Reported measurements

As measured, Na0.76Ca0.24Al1.24Si2.76O8 (plagioclase, twinned natural crystal, treated as monoclinic) is found to have an elastic constant C55 of 31.2 GPa.
NaMgF3 (orthorhombic perovskite, 298 K) was studied experimentally, and its elastic constant C55 equals 45 GPa.
As measured, NH4LiSO4 (II, 285.15 K) is found to have an elastic constant C55 of 9.94 GPa.
As measured, Fe2SiO4 (fayalite, 300 K) is found to have an elastic constant C55 of 46.5 GPa.